{"formula": "K2CoF4", "source": "measured", "Néel temperature [K]": 107}
{"formula": "FeNb4Se8", "source": "measured", "Néel temperature [K]": 160}
{"formula": "MnCl2 (upper of two transitions, AFMI to paramagnetic)", "source": "measured", "Néel temperature [K]": 1.96}
{"formula": "NdRu2Si2 (becomes ferromagnetic at 10 K)", "source": "measured", "Néel temperature [K]": 26}
{"formula": "RbMnF3", "source": "measured", "Néel temperature [K]": 83.043}
{"formula": "PrNiO3 (film, on cooling, first-order with hysteresis)", "source": "measured", "Néel temperature [K]": 90}
{"formula": "TmNi2B2C (I4/mmm, incommensurate modulated magnetic order)", "source": "measured", "Néel temperature [K]": 1.5}
{"formula": "LaFeO3 (orthoferrite, canted antiferromagnet, printed as Tc)", "source": "measured", "Néel temperature [K]": 740}